{"formula": "Na5AgGe2S7 (monoclinic, calculated from X-ray cell)", "source": "measured", "density [g/cm³]": 2.912}